Laboratory data

Researchers measured Fe3O4 (Fd-3m, spinel, 55Fe tracer, for Fe) and found that its activation energy of diffusion is 2.39 eV.
When Hf (β, for C, 2073 to 2373 K) is measured, the activation energy of diffusion is 1.7346 eV.
When Si0.9Ge0.1 (unstrained, for Ge) is measured, the activation energy of diffusion is 4.66 eV.
Researchers measured Cu (Fm-3m, fcc, for Ni) and found that its activation energy of diffusion is 2.3838 eV.
Researchers measured ZnO (in barium vapour, for O, 1073 to 1573 K) and found that its activation energy of diffusion is 2.8 eV.
Researchers measured Ag (fcc, for Au) and found that its activation energy of diffusion is 2.01 eV.
When ZnO (out-diffusion of excess Zn donors in air, at fixed Zn presaturation temperature, for Zn) is measured, the activation energy of diffusion is 1.7 eV.
Researchers measured CoSi2 (polycrystal, for P, 873 to 1073 K) and found that its activation energy of diffusion is 2.6 eV.
When GaAs (low doping, neutral-vacancy term, for S) is measured, the activation energy of diffusion is 2.6 eV.
Researchers measured ZrH1.60 (cubic fcc, for H, 300 to 564 K) and found that its activation energy of diffusion is 0.5 eV.
When LiFePO4 (chemical diffusion, nominally pure, for Li, along a) is measured, the activation energy of diffusion is 0.95 eV.
When Pb0.802In0.198 (for Pb) is measured, the activation energy of diffusion is 0.85 eV.